## Tl3AsSe3 (at 2056 nm, along c, 300 K)
Experimental results
refractive index: 3.227

## Nb (at 1181 nm)
Experimental results
refractive index: 1.44

## Si (at 2000 nm, approximate value)
Experimental results
refractive index: 3.45

## Al (at 700 nm)
Experimental results
refractive index: 1.55

## BaCO3 (Pnma, aragonite type, average over the principal directions)
Experimental results
refractive index: 1.62

## SiO2 (amorphous, fused silica fibre)
Experimental results
refractive index: 1.45

## NaBePO4 (at 589 nm, beryllonite, mean over polarisations)
Experimental results
refractive index: 1.55

## RbClO4 (at 486 nm, orthorhombic, middle principal value)
Experimental results
refractive index: 1.4742

## PbS (at 10600 nm, 298 K)
Experimental results
refractive index: 4

## SiO2 (amorphous, at 1550 nm, fused silica)
Experimental results
refractive index: 1.45

## CeO2 (film, at 550 nm, substrate at 350 C)
Experimental results
refractive index: 2.42

## Au (at 193.4 nm, 298 K)
Experimental results
refractive index: 1.299

## SiO2 (at 589 nm, quartz, least principal value, 293 K)
Experimental results
refractive index: 1.544

## KMgCl3(H2O)6 (at 589 nm, carnallite, anisotropic crystal)
Experimental results
refractive index: 1.48

## PbF2 (at 589 nm, 291.65 K)
Experimental results
refractive index: 1.7664

## Mn4Zn3(CO3)2(OH)10 (C2/c, at 589 nm, loseyite, least principal value)
Experimental results
refractive index: 1.637